Measured properties

| formula | hyperfine field [kOe], measured |
|---|---|
| EuZn13 (extrapolated to 0 K, for Eu) | 283 |
| Fe3O4 (powder, inverse spinel, B (octahedral) site, for Fe, 298 K) | 457 |
| Fe2F5(H2O)2 (Fe3+ site, for Fe, 4.2 K) | 532 |
| ErAl3 (cubic, extrapolated to 0 K, for Er, 0 K) | 4050 |